By experiment, one obtains for Pu (monoclinic, 300 K) a resistivity of 147 μΩ cm.
Measurements on Pr (polycrystal, 293 K) yield a resistivity of 66.7 μΩ cm.
Measurements on Au (293 K) yield a resistivity of 2.39 μΩ cm.
Measurements on Au (300 K) yield a resistivity of 2.4 μΩ cm.
By experiment, one obtains for Au a resistivity of 2.214 μΩ cm.
By experiment, one obtains for Pt (Fm-3m, fcc, 273 K) a resistivity of 9.8 μΩ cm.
Measurements on Zn yield a resistivity of 5.81 μΩ cm.
By experiment, one obtains for Mg (P63/mmc, hcp, along a) a resistivity of 4.53 μΩ cm.
Measurements on Na (250 K) yield a resistivity of 3.86 μΩ cm.
Measurements on Fe60Ni18Mo4B17Si (amorphous, melt-spun ribbon) yield a resistivity of 147 μΩ cm.
By experiment, one obtains for AuCu3 (atomically disordered) a resistivity of 12 μΩ cm.
By experiment, one obtains for Dy (ideal, residual resistivity subtracted, 295 K) a resistivity of 90 μΩ cm.
Measurements on Pt (Fm-3m, fcc, 273 K) yield a resistivity of 10.6 μΩ cm.
By experiment, one obtains for Fe0.0105Ni0.9895 (100 K) a resistivity of 1.66 μΩ cm.
Measurements on Cs (ideal pure strain-free limit, residual resistivity subtracted, 273 K) yield a resistivity of 19 μΩ cm.
By experiment, one obtains for Ta (approximate, 293 K) a resistivity of 13 μΩ cm.
By experiment, one obtains for Ni (293 K) a resistivity of 6.91 μΩ cm.
By experiment, one obtains for Fe0.737Si0.164Al0.099 (298 K) a resistivity of 81 μΩ cm.
By experiment, one obtains for LuB12 (298 K) a resistivity of 14 μΩ cm.
By experiment, one obtains for Ag (printed as conductivity, 273 K) a resistivity of 1.52 μΩ cm.
By experiment, one obtains for Po (273 K) a resistivity of 40 μΩ cm.
Measurements on Ag (printed as conductivity, 293 K) yield a resistivity of 1.62 μΩ cm.
By experiment, one obtains for Rh (pure, annealed, 293 K) a resistivity of 4.7 μΩ cm.
By experiment, one obtains for In (at 0.95 of melting temperature) a resistivity of 15.1 μΩ cm.